{"formula": "Cu (rounded engineering value)", "source": "measured", "density [kg/m³]": 8960}
{"formula": "Lu (polycrystal, 300 K)", "source": "measured", "density [kg/m³]": 9830}